Measured properties

- PtHg2: formation enthalpy (experimental) -5.5 kcal/mol
- SeO2 (298 K): formation enthalpy (experimental) -56.4 kcal/mol
- LaNi4Cu (298 K): formation enthalpy (experimental) -34.2 kcal/mol
- NaH2PO3 (298 K): formation enthalpy (experimental) -288 kcal/mol
- Mo2C (298 K): formation enthalpy (experimental) -10.9 kcal/mol
- KHCO3 (298 K): formation enthalpy (experimental) -229.8 kcal/mol
- ZrC (cubic face-centered): formation enthalpy (experimental) -47.7 kcal/mol
- UAl2: formation enthalpy (experimental) -22.3 kcal/mol
- CrIBr2 (298 K): formation enthalpy (experimental) -79 kcal/mol
- Ag2Se (298 K): formation enthalpy (experimental) -9 kcal/mol
- PdO (standard value): formation enthalpy (experimental) -27.37 kcal/mol
- Nd(NO3)3(H2O)4 (298 K): formation enthalpy (experimental) -588.6 kcal/mol
- Hg2(N3)2 (298 K): formation enthalpy (experimental) 133 kcal/mol
- Nd2O3 (298 K): formation enthalpy (experimental) -432.1 kcal/mol
- ZnAs2 (298 K): formation enthalpy (experimental) -10 kcal/mol
- As (yellow, 298 K): formation enthalpy (experimental) 3.53 kcal/mol